Reported measurements

Measurements on I2 (orthorhombic, 300 K) yield a thermal conductivity of 0.449 W/(m K).
By experiment, one obtains for BeO (1673 K) a thermal conductivity of 15.1 W/(m K).
By experiment, one obtains for Ag (600 K) a thermal conductivity of 411 W/(m K).
Measurements on BeO (ceramic, sample density 2.8 g/cm3, 673 K) yield a thermal conductivity of 90 W/(m K).
By experiment, one obtains for KBr (Fm-3m, 250 K) a thermal conductivity of 5.5 W/(m K).
Measurements on BAs (F-43m, sphalerite, ultra-pure samples, approximate value, 298 K) yield a thermal conductivity of 1300 W/(m K).
By experiment, one obtains for Ta (annealed) a thermal conductivity of 54.4 W/(m K).
Measurements on BeO (highest-purity specimen, 600 K) yield a thermal conductivity of 111 W/(m K).
Measurements on Pt0.442Rh0.558 (1000 K) yield a thermal conductivity of 69.2 W/(m K).
By experiment, one obtains for Os (smoothed fit to data, 1600 K) a thermal conductivity of 87.102 W/(m K).
By experiment, one obtains for Er (291 K) a thermal conductivity of 13.8 W/(m K).
Measurements on Zn (polycrystal, 473 K) yield a thermal conductivity of 105 W/(m K).
Measurements on Al2O3 (ceramic, refractory alumina, 1473.2 K) yield a thermal conductivity of 5.7 W/(m K).
Measurements on BaSnO3 (ceramic, cubic, 298 K) yield a thermal conductivity of 9.7 W/(m K).
By experiment, one obtains for AlN a thermal conductivity of 180 W/(m K).
By experiment, one obtains for Sn (pure, 293 K) a thermal conductivity of 66.9 W/(m K).
Measurements on Ge (300 K) yield a thermal conductivity of 59 W/(m K).
By experiment, one obtains for SiC (ceramic, 298 K) a thermal conductivity of 62.8 W/(m K).
By experiment, one obtains for Co (300 K) a thermal conductivity of 94.9 W/(m K).
By experiment, one obtains for Bi2Te3 (film, lattice part, in film plane, 1000 nm thick MBE film, 298 K) a thermal conductivity of 1.48 W/(m K).
By experiment, one obtains for Ag (annealed) a thermal conductivity of 420 W/(m K).
Measurements on Te (α, at STP) yield a thermal conductivity of 1.7 W/(m K).
Measurements on GdCa4O(BO3)3 (along b, 293 K) yield a thermal conductivity of 1.32 W/(m K).
By experiment, one obtains for Cu (oxygen-free copper, C10200, wrought) a thermal conductivity of 391 W/(m K).